Measured properties

Task: give the experimental result for Si ((100) face).
Answer: nanoindentation hardness 11.5 GPa

Task: give the experimental result for Ni0.802P0.198 (amorphous, film, electroless, 50 nm peak indentation depth).
Answer: nanoindentation hardness 6.5 GPa

Q: What nanoindentation hardness has been measured for Ga2O3 (C2/m, (010) face, β, average over loads)?
A: 12.3 GPa.

Q: What nanoindentation hardness has been measured for Si (polycrystal, as-grown fluidized-bed granules)?
A: 9.7 GPa.

Task: give the experimental result for TiN (Fm-3m, film, NaCl type, vacuum-arc coating, 1.0 kV pulsed bias, compressively stressed).
Answer: nanoindentation hardness 32 GPa

Q: What nanoindentation hardness has been measured for Ti0.521C0.175N0.304 (film, cathodic arc coating, (111) texture, composition from EDS)?
A: 36.6 GPa.

Task: give the experimental result for Y2O3 (film, about 500 nm film on ZnS, deposited at 400 C).
Answer: nanoindentation hardness 8 GPa

Task: give the experimental result for C (amorphous, film, tetrahedral amorphous carbon (ta-C), sp3-rich single-layer film, 320 nm thick).
Answer: nanoindentation hardness 38.5 GPa

Q: What nanoindentation hardness has been measured for BiFeO3 (film, rhombohedral, polycrystalline film, averaged over 60-90 nm depth)?
A: 5.9 GPa.

Q: What nanoindentation hardness has been measured for Mo0.600Al0.037N0.363 (film, fcc)?
A: 33 GPa.

Task: give the experimental result for Bi0.85Gd0.15FeO3 (film, polycrystalline film, averaged over 60-90 nm depth, orthorhombic phase present).
Answer: nanoindentation hardness 8 GPa

Task: give the experimental result for C (film, diamond, polycrystalline HFACVD film on Si, higher of two distinct values, few valid indents, indenter blunting).
Answer: nanoindentation hardness 80.3 GPa

Task: give the experimental result for C (film, approximate; laser-deposited hard carbon film, mixed sp2/sp3).
Answer: nanoindentation hardness 80 GPa

Q: What nanoindentation hardness has been measured for Au (film, 1000 nm film on Si, grain size 76 nm, pile-up corrected, average for depth/thickness above 0.2)?
A: 1.21 GPa.

Task: give the experimental result for CrN (film, arc ion plated coating).
Answer: nanoindentation hardness 20 GPa

Task: give the experimental result for C (disordered graphite-like, indentation hardness; particles from ball-milled C60 at 8 GPa, 900 C).
Answer: nanoindentation hardness 23 GPa

Task: give the experimental result for Si (298 K).
Answer: nanoindentation hardness 13 GPa

Task: give the experimental result for SiO2 (amorphous, fused silica, corrected for elastic deformation of diamond indenter).
Answer: nanoindentation hardness 8.56 GPa

Q: What nanoindentation hardness has been measured for TiN0.8 (film, approximate composition, 5 um magnetron-sputtered coating on steel, 298 K)?
A: 18.1 GPa.

Q: What nanoindentation hardness has been measured for CrN (film, fcc, reactively sputtered film)?
A: 21 GPa.

Q: What nanoindentation hardness has been measured for W68Si14N18 (amorphous, film, as-deposited, sputtered, 298 K)?
A: 27 GPa.

Task: give the experimental result for ZrC (film).
Answer: nanoindentation hardness 27.6 GPa

Task: give the experimental result for SiO2 (amorphous, fused silica, Berkovich indenter, 50 mN maximum load).
Answer: nanoindentation hardness 9.54 GPa

Q: What nanoindentation hardness has been measured for ZnS (substrate, indented through Y2O3 film)?
A: 3 GPa.